Values from experiment

Q: What Debye temperature has been measured for VO1.998 (powder, insulating phase, evaluated at 150 K, calorimetric, 150 K)?
A: 890 K.

Task: give the experimental result for Li (Bloch-Grüneisen characteristic temperature from resistivity fit, resistivity).
Answer: Debye temperature 363 K

Task: give the experimental result for K (Im-3m, bcc, low-temperature limit, calorimetric).
Answer: Debye temperature 91 K

Q: What Debye temperature has been measured for Al (at T about half the Debye temperature, calorimetric)?
A: 380 K.

Task: give the experimental result for C8K (stage-1 graphite intercalation compound).
Answer: Debye temperature 234.8 K

Q: What Debye temperature has been measured for PbTe (from fit to thermal expansion of cell volume, diffraction)?
A: 135.2 K.

Q: What Debye temperature has been measured for CaF2 (fluorite, calorimetric)?
A: 474 K.

Task: give the experimental result for ZnAs2 (monoclinic).
Answer: Debye temperature 234 K

Q: What Debye temperature has been measured for Al (extrapolated to 0 K, elastic, 0 K)?
A: 428.2 K.

Q: What Debye temperature has been measured for Ar (solid, at T about half the Debye temperature, calorimetric)?
A: 90 K.

Task: give the experimental result for TaNi2Al (Fm-3m, Heusler).
Answer: Debye temperature 299 K

Q: What Debye temperature has been measured for Re0.70Os0.30 (P63/mmc, A3 (hcp), low-temperature limit, calorimetric)?
A: 351 K.

Q: What Debye temperature has been measured for Er (measured at about half the Debye temperature)?
A: 165 K.

Q: What Debye temperature has been measured for HgTe (F-43m, zinc blende, diffraction, 298 K)?
A: 88 K.

Task: give the experimental result for CsF (from measurements near half the Debye temperature).
Answer: Debye temperature 245 K

Task: give the experimental result for Ar (fcc, mean value).
Answer: Debye temperature 85 K

Q: What Debye temperature has been measured for Au (fitted to heat capacity near half the Dulong-Petit value, calorimetric)?
A: 170 K.

Q: What Debye temperature has been measured for RbCl (Fm-3m, rock salt, Hill average of single-crystal elastic constants, elastic, 300 K)?
A: 166.9 K.

Q: What Debye temperature has been measured for SN (polymeric (SN)x, calorimetric)?
A: 170 K.

Task: give the experimental result for Ag (fitted from about one third of Debye temperature up to it, resistivity).
Answer: Debye temperature 200 K

Q: What Debye temperature has been measured for Ba8Ni2.8Si43.2 (Pm-3n, clathrate type-I, calorimetric)?
A: 474 K.

Task: give the experimental result for RbMnF3 (Pm-3m, perovskite (cubic), from room-temperature elastic constants, Hill average, elastic, 300 K).
Answer: Debye temperature 376.7 K

Task: give the experimental result for N2 (solid, calorimetric, 0 to 20 K).
Answer: Debye temperature 68 K

Q: What Debye temperature has been measured for Sn (white)?
A: 196 K.